In the laboratory, Sm3Fe5O12 (Ia-3d, garnet, 0 K) shows a saturation moment per atom of 0.235 μB.

According to lab measurements, Fe0.822Pt0.178 (0 K) has a saturation moment per atom of 2.36 μB.

According to lab measurements, Na5Fe3F14 (α, extrapolated to 0 K) has a saturation moment per atom of 0.123 μB.

According to lab measurements, Fe2O3 (powder, maghemite) has a saturation moment per atom of 0.472 μB.

According to lab measurements, MnAl0.90Fe0.10F5 has a saturation moment per atom of 0.329 μB.

In the laboratory, GdFe2 (Fd-3m, C15 Laves phase) shows a saturation moment per atom of 1.18 μB.

According to lab measurements, Fe0.36Co0.64Si has a saturation moment per atom of 0.055 μB.

According to lab measurements, Fe47Ni25Si18B10 (amorphous, 5 K) has a saturation moment per atom of 1.09 μB.

According to lab measurements, MnFe2O4 (Fd-3m, spinel, 300 K) has a saturation moment per atom of 0.461 μB.

In the laboratory, La(Fe0.84Al0.16)13 (4.2 K) shows a saturation moment per atom of 1.49 μB.

According to lab measurements, UGe2 (spontaneous moment from magnetization) has a saturation moment per atom of 0.48 μB.

According to lab measurements, SmIr2 (Fd-3m, MgCu2 type, 0 K) has a saturation moment per atom of 0.1 μB.

According to lab measurements, MnCr2O4 (spinel) has a saturation moment per atom of 0.166 μB.

In the laboratory, La0.9Ca0.1MnO3 (5 K) shows a saturation moment per atom of 0.8 μB.

According to lab measurements, Mn2Sn has a saturation moment per atom of 0.9 μB.

According to lab measurements, Co2MnSi has a saturation moment per atom of 1.27 μB.

According to lab measurements, Tm (net moment in zero field, three-four sequence, along c, 4.2 K) has a saturation moment per atom of 1 μB.

In the laboratory, Ni0.925Sb0.075 shows a saturation moment per atom of 0.24 μB.

In the laboratory, EuO (0 K) shows a saturation moment per atom of 3.5 μB.

According to lab measurements, Co2Cr0.6Fe0.4Al (low temperature compared to Tc) has a saturation moment per atom of 0.875 μB.

In the laboratory, GdCo2Fe2B shows a saturation moment per atom of 0.2 μB.

In the laboratory, GdCo2B2 shows a saturation moment per atom of 1.4 μB.

According to lab measurements, Ce2Ni7 (probably not fully saturated) has a saturation moment per atom of 0.0289 μB.

According to lab measurements, Y2Fe14B (at 35 T, 4.2 K) has a saturation moment per atom of 1.86 μB.